Researchers measured CaMgSiO4 (monticellite, incongruent) and found that its melting point is 1492 °C. Researchers measured CuGaSe2 (I-42d, chalcopyrite) and found that its melting point is 1070 °C. When Cs2CO3 is measured, the melting point is 793 °C. Researchers measured BrF3 (solid) and found that its melting point is 8.77 °C. When ZrC is measured, the melting point is 3572 °C. Researchers measured Fe and found that its melting point is 1528 °C. Researchers measured Ti (iodide titanium) and found that its melting point is 1667 °C. Researchers measured (PNCl2)3 and found that its melting point is 114 °C. When ZnTe (maximum melting point) is measured, the melting point is 1295 °C. Researchers measured Na2Nb20O51 (incongruent) and found that its melting point is 1290 °C. Researchers measured TiNi (Pm-3m, CsCl type, congruent) and found that its melting point is 1310 °C. When Cs2S4 is measured, the melting point is 160 °C. When ThO2 (fcc) is measured, the melting point is 3390 °C. Researchers measured ZnAl2O4 (Fd-3m, gahnite (spinel)) and found that its melting point is 1950 °C. When Ni3P (Ni3P type, incongruent) is measured, the melting point is 976 °C. When Se (P3121, trigonal) is measured, the melting point is 219.2 °C.